Laboratory data

composition & method & cohesive energy [kJ/mol] \\
\hline
Au (enthalpy of atomization at room temperature, 298 K) & experiment & 368 \\
K (bcc, atomisation enthalpy at 298 K, 298 K) & experiment & 90 \\
Rb (Im-3m, bcc, standard enthalpy of atomisation, 298 K) & experiment & 81 \\
Be (sublimation enthalpy) & experiment & 322 \\